Measured properties

composition & method & Vickers hardness [kgf/mm²] \\
\hline
B & experiment & 3000 \\
Yb (α (fcc), 298 K) & experiment & 21 \\
Pt0.552Rh0.448 (annealed, composition converted from wt%, 273.15 K) & experiment & 132 \\
Ni (film, electrodeposited, Watts bath pH 2.0, annealed 430 C 15 min) & experiment & 63 \\
ZnGeAs2 (chalcopyrite, microhardness, load 0.2-0.5 N) & experiment & 640 \\
SiC (298 K) & experiment & 3600 \\
SiC (ceramic, β, pressureless-sintered dense commercial ceramic) & experiment & 3100 \\
NbC & experiment & 1961 \\
WC (film, ion-plated coating, 1-4 um thick) & experiment & 2300 \\
Cu3AsS4 (enargite, natural mineral, mean, perpendicular to cleavage) & experiment & 160 \\
SrB6 & experiment & 2900 \\
Pt0.9676Sn0.0324 (polycrystal, solution treated and water quenched) & experiment & 123 \\
TiB2 (ceramic, hot pressed, 2.0 kg load) & experiment & 2226 \\
Ti (polycrystal, commercial purity, about 99.2% Ti with Fe, O, N; annealed 5 h at 750 C, furnace cooled) & experiment & 192 \\
SiO2 (quartz, mean for loads of 385 g and above, grains in granite, 0.25 um polish) & experiment & 1075 \\
Pt (over 99.5% Pt, no cold reduction) & experiment & 50 \\
Rh (fcc, annealed, typical value, 298 K) & experiment & 130 \\
SiO2 (quartz, microhardness) & experiment & 1250 \\
RhSb & experiment & 350 \\
(ZrO2)0.97(Y2O3)0.03 (ceramic, tetragonal) & experiment & 1200 \\
SiC (hexagonal, load 50-1000 g) & experiment & 2500 \\
Gd15Ni8Mg77 (white phase in two-phase quenched sample) & experiment & 260 \\
Ni45Cu5Al50 (polycrystal, β, melt-spun ribbon, 50 g load, 298 K) & experiment & 320 \\
Ti (polycrystal, annealed) & experiment & 260 \\